- Fe5Si3: saturation magnetisation (measured) 0.75 T
- Ni72Fe18Rh10 (film, 100 Å thick): saturation magnetisation (measured) 0.91 T
- Fe (saturated flux density): saturation magnetisation (measured) 2.15 T
- La0.19Lu0.84Y0.99Pb0.01Ca0.97Ge0.97Fe4.02Pt0.01O12 (film, garnet, 298 K): saturation magnetisation (measured) 0.019 T
- Fe0.50Ni0.05Pt0.45 (P4/mmm, film, L1_0, 298 K): saturation magnetisation (measured) 1.395 T
- GdFeO3 (weak ferromagnetism of canted antiferromagnet): saturation magnetisation (measured) 0.0094 T
- Fe0.942Si0.058 (3 wt% Si): saturation magnetisation (measured) 2.03 T
- Eu1.1Yb1.9Ga0.9Fe4.1O12 (Ia-3d, film, garnet): saturation magnetisation (measured) 0.0311 T
- Ni (approximate saturation flux density): saturation magnetisation (measured) 0.6 T
- Li0.5Fe2.5O4 (Fd-3m, spinel, 298 K): saturation magnetisation (measured) 0.39 T
- Ni (99% purity, annealed): saturation magnetisation (measured) 0.61 T
- Mg0.9Mn0.1Fe2O4: saturation magnetisation (measured) 0.25 T
- Ba3Co2Fe24O41 (Z-type hexaferrite): saturation magnetisation (measured) 0.34 T
- EuS: saturation magnetisation (measured) 1.49 T
- BiFe0.9Co0.1O3 (film, thin film, fields up to 10 kOe, 298 K): saturation magnetisation (measured) 0.06137 T
- Gd0.2Co0.8 (amorphous, film, sputtered): saturation magnetisation (measured) 0.126 T
- Ba2Zn2Fe12O22 (hexagonal): saturation magnetisation (measured) 0.28 T
- Fe0.513Co0.487 (50 wt% Co, saturation induction): saturation magnetisation (measured) 2.4 T
- Er (along c, 4.2 K): saturation magnetisation (measured) 3.33 T
- Fe (Im-3m, bcc, 0 K): saturation magnetisation (measured) 2.14 T
- TiO2 (film, approximate, defect-induced, 220 nm film on LaAlO3, field in plane, 300 K): saturation magnetisation (measured) 0.0251 T
- YFeO3 (weak ferromagnetism of canted antiferromagnet): saturation magnetisation (measured) 0.01049 T
- EuFeO3 (orthoferrite, weak net moment of canted antiferromagnet): saturation magnetisation (measured) 0.00829 T
- Y0.9Gd1.4Yb0.7Fe4.4Al0.6O12 (film, garnet, LPE film on {111} garnet substrate, 298 K): saturation magnetisation (measured) 0.0142 T
- Y2.9La0.1Ga1.2Fe3.8O12 (Ia-3d, garnet): saturation magnetisation (measured) 0.00679 T
- Fe65Co35 (298 K): saturation magnetisation (measured) 2.45 T
- Fe1.71Co0.29P (hexagonal, metastable phase, Fe:Co 85:15 by weight): saturation magnetisation (measured) 0.57 T
- Gd (P63/mmc, hcp, 0 K): saturation magnetisation (measured) 2.589 T
- Fe0.923Si0.077 (non-oriented sheet): saturation magnetisation (measured) 1.96 T
- Ni (fcc, 4.2 K): saturation magnetisation (measured) 0.665 T
- SmCo3.5Cu1.5 (approximate, 293 K): saturation magnetisation (measured) 0.6 T
- Fe3O4 (inverse spinel, approximate value, 290 K): saturation magnetisation (measured) 0.6 T